Experimental results

compound & method & activation energy of diffusion [kJ/mol] \\
\hline
Ti (beta, first of two exponential terms, for Mo, 1173 to 1923 K) & experiment & 180 \\
In (I4/mmm, body-centered tetragonal, self-diffusion, for In) & experiment & 74.8 \\
W (for O) & experiment & 261.26 \\
MgO (Fm-3m, sodium chloride, representative literature value, for O) & experiment & 345 \\
Mg (P63/mmc, hcp, self-diffusion, for Mg, in the basal plane) & experiment & 136 \\
Zr0.9Al0.1 (interdiffusion, for Al, 1373 to 1573 K) & experiment & 179.2 \\
Al0.885Zn0.115 (polycrystal, for Al, 613 to 733 K) & experiment & 117.2 \\
Fe (Im-3m, α, ferromagnetic, for Co, 956 to 1000 K) & experiment & 260.4 \\